Measured properties

Experiments find that Cu2Sb (P4/nmm, at 580 nm, cuprostibite, R1 of anisotropic polished section, natural mineral) has a reflectance of 37.9 %.
Experiment gives Pt (at 1000 nm, specular) a reflectance of 73 %.
Experiments find that TiN0.8C0.2 (at 400 nm) has a reflectance of 29 %.
Experiments find that Cu5FeS4 (at 589 nm, bornite) has a reflectance of 22.4 %.
Experiments find that HgSb4S8 (C2/c, at 700 nm, livingstonite, R2, maximum for polarised light) has a reflectance of 34.2 %.
Experiments find that Cu5Te3 (at 400 nm, weissite, R1, lower of the bireflectance pair) has a reflectance of 40.3 %.
Experiments find that Sb has a reflectance of 74.5 %.
Experiment gives Cu6SnWS8 (at 640 nm, kiddcreekite) a reflectance of 23.7 %.
Experiment gives TiN0.2C0.8 (at 650 nm) a reflectance of 41 %.
Experiment gives Au (at 1000 nm) a reflectance of 98 %.
Experiments find that Au (film, at 10000 nm, evaporated film) has a reflectance of 98.4 %.
Experiment gives Cr (at 546 nm) a reflectance of 67.9 %.